Measured properties

Ca3Al2Si3O12 (Ia-3d, garnet, mean over the polyhedron, for Si-O) | measured | bond length 1.64 Å
(NH4)2PdS11(H2O)2 (P4/mnc, for Pd-S) | measured | bond length 2.32 Å
Ce(IO3)4 (P42/n, tetragonal, shortest of three, for I-O) | measured | bond length 1.78 Å
SnCl2 (PbCl2 type, for Sn-Cl) | measured | bond length 2.78 Å
CaC2 (P21/c, CaC2 III, monoclinic, shortest, for Ca-C) | measured | bond length 2.46 Å
B4C (within CBC chain, for B-C) | measured | bond length 1.435 Å
Sr1.98Eu0.02IrO4 (I41/acd, powder, tetragonal, in-plane Ir-O1, for Ir-O) | measured | bond length 1.963 Å
KV(SO4)2 (R-3, for V-O, 143 K) | measured | bond length 1.996 Å
MgSO4(H2O)4 (water H2O(4), second H, for O-H) | measured | bond length 0.981 Å
Ba3(VO4)2 (R-3m, Sr3(PO4)2 type, for Ba-O) | measured | bond length 2.61 Å
Mn (γ, tetragonally distorted fcc cell, for Mn-Mn) | measured | bond length 2.587 Å
Fe1.92Mn0.08O3 (powder, γ (spinel-related), around octahedral Mn dopant; fine-particle powder, for Mn-O) | measured | bond length 1.97 Å
BaCrO3 (R-3m, 27R, Cr(2)-O(2), for Cr-O) | measured | bond length 1.983 Å
CrI2 (shortest Cr-X in Jahn-Teller elongated octahedron, for Cr-I) | measured | bond length 2.74 Å
KAlSi3O8 (low microcline, mean over T1m tetrahedron, Pellotsalo, for Si-O) | measured | bond length 1.614 Å
SbOF (L, Sb(III)-F distance, for Sb-F) | measured | bond length 1.956 Å